Laboratory data

Q: What linear thermal expansion coefficient has been measured for Ti (α, 298 to 1155 K)?
A: 11 10⁻⁶/K.

Q: What linear thermal expansion coefficient has been measured for GaN (P63mc, film, wurtzite, on sapphire, along a, 300 to 350 K)?
A: 3.8 10⁻⁶/K.

Task: give the experimental result for N2 (solid, 10 K).
Answer: linear thermal expansion coefficient 30 10⁻⁶/K

Task: give the experimental result for USi3 (293 to 873 K).
Answer: linear thermal expansion coefficient 15 10⁻⁶/K

Q: What linear thermal expansion coefficient has been measured for Mg (along c, 373 to 473 K)?
A: 29 10⁻⁶/K.

Task: give the experimental result for HfO2.
Answer: linear thermal expansion coefficient 6.5 10⁻⁶/K

Task: give the experimental result for Ca2Al2SiO7 (gehlenite).
Answer: linear thermal expansion coefficient 8.3 10⁻⁶/K

Task: give the experimental result for Al2O3 (ceramic, 96% purity alumina).
Answer: linear thermal expansion coefficient 7.3 10⁻⁶/K

Task: give the experimental result for Ti (P63/mmc, α, in the basal plane, 293 to 973 K).
Answer: linear thermal expansion coefficient 11 10⁻⁶/K

Q: What linear thermal expansion coefficient has been measured for U (α, along c, 298 to 598 K)?
A: 24 10⁻⁶/K.

Q: What linear thermal expansion coefficient has been measured for Cu (500 K)?
A: 18 10⁻⁶/K.

Q: What linear thermal expansion coefficient has been measured for Sc2(MoO4)3 (orthorhombic, along c, 183 to 298 K)?
A: -8.8 10⁻⁶/K.

Q: What linear thermal expansion coefficient has been measured for I (average over axes, 293 K)?
A: 87 10⁻⁶/K.

Q: What linear thermal expansion coefficient has been measured for W (approximate value)?
A: 5 10⁻⁶/K.

Task: give the experimental result for CaCO3 (calcite, in the basal plane).
Answer: linear thermal expansion coefficient -5.6 10⁻⁶/K

Task: give the experimental result for Ti2S (η, 293 K).
Answer: linear thermal expansion coefficient 10 10⁻⁶/K